Laboratory data

composition & method & cohesive energy [kJ/mol] \\
\hline
Ge (standard enthalpy of atomisation at 298 K, 298 K) & experiment & 375 \\
Sb (standard atomization enthalpy) & experiment & 254 \\
Fe(OH)3 (standard enthalpy of atomisation at 298 K, 298 K) & experiment & 2639.8 \\
K (standard enthalpy of atomisation, 298 K) & experiment & 89 \\